Experimental results

compound & method & unit cell \\
\hline
Ag2HgSnS4 (wurtzite-stannite) & experiment & b = 7.033 Å \\
Al2O3 (R-3c, sapphire, 293 K) & experiment & a = 4.765 Å, c = 12.982 Å \\
Ag2Pd3Se4 (chrisstanleyite, monoclinic) & experiment & a = 5.676 Å, b = 10.342 Å, c = 6.341 Å \\
ZrB2 (hexagonal) & experiment & a = 3.17 Å, c = 3.53 Å \\
Ni0.3Ti0.7N (P-6m2, WC type) & experiment & a = 2.94 Å, c = 2.89 Å \\
K6C70 (bcc) & experiment & a = 12.02 Å \\
Se (R-3, rhombohedral) & experiment & a = 11.4 Å \\
Nd(IO3)3(H2O) & experiment & a = 10.201 Å, b = 6.705 Å, c = 7.354 Å \\
Sb2S3 & experiment & a = 11.279 Å, b = 3.824 Å, c = 11.195 Å \\
CuY3SnSe7 (hexagonal) & experiment & a = 10.127 Å, c = 6.359 Å \\
VNbO4 (P42/mnm, rutile type) & experiment & a = 4.681 Å, c = 3.033 Å \\
TaBO4 (I41/amd, zircon type) & experiment & a = 6.213 Å, c = 5.486 Å \\
KPO3 (T) & experiment & a = 14.02 Å, b = 4.54 Å, c = 10.28 Å \\
Y(BH4)3 (Pa-3, α, 298 K) & experiment & a = 10.852 Å \\
BiNa(MoO4)2 (I41/a, scheelite type) & experiment & a = 5.26 Å, c = 11.55 Å \\
Fe5(PO4)3(OH)5 (rockbridgeite) & experiment & a = 5.172 Å, b = 13.783 Å, c = 16.805 Å \\